formula & method & heat capacity [J/(mol K)] \\
\hline
S & experiment & 23.2 \\
W (291 K) & experiment & 26.2 \\
PbO (yellow, 298.39 K) & experiment & 45.7 \\
YLiF4 (tetragonal, Nd-doped laser crystal) & experiment & 136 \\
Fe2SiO4 (Pnma, fayalite (olivine)) & experiment & 136 \\
EuBr2 (P4/n, tetragonal, 298.15 K) & experiment & 82.4 \\
Si3N4 (amorphous, film, 300 K) & experiment & 100 \\
Fe3O4 (298 K) & experiment & 150.8 \\
Ag (average value) & experiment & 25.3 \\
Au (mean over the range, 273 to 373 K) & experiment & 26 \\
B10H14 & experiment & 221.2 \\
Zr (α (hexagonal)) & experiment & 25.4 \\